Values from experiment

When Ru2Ge3 (low-temperature, thermal gap) is measured, the band gap is 0.52 eV.
Researchers measured Ba5Ta4O15 (powder, layered perovskite type) and found that its band gap is 3.9 eV.
Researchers measured CdS (n-type) and found that its band gap is 2.5 eV.
Researchers measured SmS (Fm-3m, NaCl type, approximate, 4f levels to 5d-6s conduction band) and found that its band gap is 0.1 eV.
Researchers measured GaAs (absorption edge, 77 K) and found that its band gap is 1.51 eV.
Researchers measured InAs (direct) and found that its band gap is 0.42 eV.
When Cs2BiAgBr6 (double perovskite, indirect) is measured, the band gap is 2.19 eV.
Researchers measured CdSe (wurtzite, direct, 300 K) and found that its band gap is 1.75 eV.
Researchers measured CdTe (film, electrodeposited layer) and found that its band gap is 1.45 eV.
Researchers measured BiTeBr (CdI2 type, approximate) and found that its band gap is 0.6 eV.
When SiC (P63mc, 2H, low temperature, conduction band minimum at K) is measured, the band gap is 3.33 eV.
Researchers measured Si (extrapolated to 0 K, Varshni fit, 0 K) and found that its band gap is 1.17 eV.
Researchers measured ZnSiP2 (optical measurements, 295 K) and found that its band gap is 2.22 eV.
When ZnO is measured, the band gap is 3.44 eV.
When CdSe (conduction-band minimum at Gamma, 298 K) is measured, the band gap is 1.75 eV.
Researchers measured CdSe (298 K) and found that its band gap is 1.74 eV.
When InAs (direct, approximate, extrapolated to 0 K, optical absorption edge, 0 K) is measured, the band gap is 0.42 eV.
Researchers measured AlAs (F-43m, zincblende, indirect, 300 K) and found that its band gap is 2.24 eV.
Researchers measured Cu2S (film, p-type, polycrystalline) and found that its band gap is 1.2 eV.
Researchers measured Sr3S(GeOS3) (orthorhombic) and found that its band gap is 4.1 eV.
Researchers measured ZnO (direct, 0 K) and found that its band gap is 3.42 eV.
Researchers measured Cs2PbI2Cl2 (Ruddlesden-Popper, direct) and found that its band gap is 3.04 eV.
When Fe2O3 (R-3c, α, pure) is measured, the band gap is 2.2 eV.
When (Cs6Cl)2Cs5(Ga15Ge9Se48) (tetragonal) is measured, the band gap is 2.91 eV.